Laboratory data

C60 (fullerite C60, 298 K) by measurement -> density 1.7 g/cm³
Pb (specific gravity, water at 0 C = 1) by measurement -> density 11.33 g/cm³
ZnS (powder, Ag-activated scintillator) by measurement -> density 4.09 g/cm³
MnO(OH) (manganite, specific gravity) by measurement -> density 4.335 g/cm³
BAsO4 (tetragonal, calculated from X-ray cell) by measurement -> density 3.642 g/cm³
As2Se3 (amorphous) by measurement -> density 4.65 g/cm³
I2 by measurement -> density 4.94 g/cm³
Fe3O4 (magnetite, 298 K) by measurement -> density 5.206 g/cm³
La0.6Pb0.4MnO3 by measurement -> density 7.451 g/cm³
CaC2 (III) by measurement -> density 2.17 g/cm³
CaF2 (fluorite, 298 K) by measurement -> density 3.181 g/cm³
CoSO4(H2O) by measurement -> density 3.08 g/cm³
CuGaS2 (I-42d, chalcopyrite, 298 K) by measurement -> density 4.38 g/cm³
GeS2 (amorphous) by measurement -> density 2.68 g/cm³
Ti1.023S2 (P-3m1, CdI2 type, X-ray density) by measurement -> density 3.28 g/cm³
BaMn8O16 (P21/c, hollandite, monoclinic, natural mineral) by measurement -> density 4.94 g/cm³
TiC (face-centered cubic, theoretical density) by measurement -> density 4.92 g/cm³
Gd (298 K) by measurement -> density 7.8772 g/cm³
KAlSiO4 by measurement -> density 2.59 g/cm³
Ti3SiC2 (P63/mmc, theoretical density from lattice parameters) by measurement -> density 4.52 g/cm³
RbBr (Fm-3m, powder, NaCl type, 300 K) by measurement -> density 3.357 g/cm³
Na4TiNb2Si4O17(Na3PO4)2 (vuonnemite, specific gravity) by measurement -> density 3.13 g/cm³
AgI (P63mc, iodargyrite, measured specific gravity) by measurement -> density 5.69 g/cm³
Sr2NaNb5O15 (tungsten bronze) by measurement -> density 5 g/cm³